Reported measurements

As measured, As (enthalpy of atomization at 25 C, 298 K) is found to have a cohesive energy of 287 kJ/mol.

As measured, Cd is found to have a cohesive energy of 112 kJ/mol.

As measured, Xe (solid, enthalpy of sublimation, not extrapolated to 0 K) is found to have a cohesive energy of 15 kJ/mol.

As measured, Mg (atomisation enthalpy at 298 K, from standard state, 298 K) is found to have a cohesive energy of 147 kJ/mol.

As measured, Sb (enthalpy of atomization) is found to have a cohesive energy of 262 kJ/mol.

As measured, Zn (distorted hcp, atomisation enthalpy at 298 K, 298 K) is found to have a cohesive energy of 130 kJ/mol.

As measured, Zn (enthalpy of atomization) is found to have a cohesive energy of 130 kJ/mol.

As measured, Rb (sublimation enthalpy) is found to have a cohesive energy of 80 kJ/mol.

As measured, W (sublimation enthalpy at 298.15 K, 298 K) is found to have a cohesive energy of 851 kJ/mol.

Ni (enthalpy of atomisation at 298 K, 298 K) was studied experimentally, and its cohesive energy equals 430 kJ/mol.

Ti (enthalpy of atomisation at 298 K, not 0 K, 298 K) was studied experimentally, and its cohesive energy equals 473 kJ/mol.

BaCl2 (standard enthalpy of atomisation, 298 K) was studied experimentally, and its cohesive energy equals 1280 kJ/mol.